Laboratory data

## UO2.002 (for O, 823 to 1073 K)
Experimental results
activation energy of diffusion: 65.3 kcal/mol

## SiO2 (quartz, for Na, along c)
Experimental results
activation energy of diffusion: 20.2 kcal/mol

## Ag0.97Sn0.03 (for Ag, 893 to 1073 K)
Experimental results
activation energy of diffusion: 38.4 kcal/mol

## Fe (Im-3m, α, δ, paramagnetic state, for Co, 1081 to 1794 K)
Experimental results
activation energy of diffusion: 61.4 kcal/mol

## Fe (Im-3m, α, fully dense, for P, 1133 to 1173 K)
Experimental results
activation energy of diffusion: 55 kcal/mol

## Fe0.982V0.018 (for Fe, 973 to 1773 K)
Experimental results
activation energy of diffusion: 56.5 kcal/mol

## Ni (1 at% W, for W)
Experimental results
activation energy of diffusion: 76.8 kcal/mol

## Fe3O4 (polycrystal, for Fe, 1043 to 1473 K)
Experimental results
activation energy of diffusion: 53.9 kcal/mol

## Nb0.08Ni0.92 (polycrystal, for Ni, 1303 to 1503 K)
Experimental results
activation energy of diffusion: 62.2 kcal/mol

## Cu0.601Ni0.091Zn0.308 (polycrystal, for Zn, 973 to 1173 K)
Experimental results
activation energy of diffusion: 41.4 kcal/mol

## W (for C, 2073 to 2873 K)
Experimental results
activation energy of diffusion: 40.4 kcal/mol

## In (for Ag, along a, 293 to 423 K)
Experimental results
activation energy of diffusion: 12.8 kcal/mol

## Fe (Im-3m, α, for C, 787 to 1059 K)
Experimental results
activation energy of diffusion: 18.1 kcal/mol

## Ni0.5001Ga0.4999 (polycrystal, for Ni, 1083 to 1384 K)
Experimental results
activation energy of diffusion: 35 kcal/mol

## Fe0.7Ni0.3 (Fm-3m, gamma, chemical interdiffusion, for Ni, 1273 to 1563 K)
Experimental results
activation energy of diffusion: 75.9 kcal/mol

## Mo (for C)
Experimental results
activation energy of diffusion: 44.5 kcal/mol

## NiO (pure NiO, includes vacancy formation, for Cr)
Experimental results
activation energy of diffusion: 67.4 kcal/mol

## Zr (polycrystal, β, for Be, 1188 to 1573 K)
Experimental results
activation energy of diffusion: 31.1 kcal/mol

## Au0.51Cd0.49 (198Au tracer, for Au, 713 to 823 K)
Experimental results
activation energy of diffusion: 30 kcal/mol

## Th (polycrystal, alpha, for U, 973 to 1153 K)
Experimental results
activation energy of diffusion: 79.3 kcal/mol

## Cu0.6Ni0.2Zn0.2 (for Zn, 1073 to 1173 K)
Experimental results
activation energy of diffusion: 53 kcal/mol

## Ni (for Fe, 1173 to 1523 K)
Experimental results
activation energy of diffusion: 61 kcal/mol

## Zr0.48Nb0.52C0.9 (for Nb, 2500 to 3100 K)
Experimental results
activation energy of diffusion: 153 kcal/mol

## Pb (Fm-3m, fcc, for Pb, 447 to 595 K)
Experimental results
activation energy of diffusion: 24.2 kcal/mol

## Ni (for Cr, 1373 to 1541 K)
Experimental results
activation energy of diffusion: 65.1 kcal/mol

## Ta (for C)
Experimental results
activation energy of diffusion: 40.3 kcal/mol

## Zr (Im-3m, polycrystal, β, for Nb, 1503 to 1908 K)
Experimental results
activation energy of diffusion: 36.6 kcal/mol

## Al (Fm-3m, fcc, slightly curved Arrhenius plot, for Al)
Experimental results
activation energy of diffusion: 28.75 kcal/mol

## CoAl2O4 (for Co, 1273 to 1673 K)
Experimental results
activation energy of diffusion: 85 kcal/mol

## MgAl2O4 (spinel, anhydrous, gas exchange, for O)
Experimental results
activation energy of diffusion: 105 kcal/mol

## Ti0.9Fe0.1 (for Fe, 1123 to 1523 K)
Experimental results
activation energy of diffusion: 48.6 kcal/mol

## Pt (polycrystal, for Pt, 1598 to 1873 K)
Experimental results
activation energy of diffusion: 68.08 kcal/mol